Experimental results

[experimental] TaBr5 (Pbam, orthorhombic, calculated from X-ray cell): density = 5.2 g/cm³
[experimental] MnO(OH) (monoclinic, 298 K): density = 4.3 g/cm³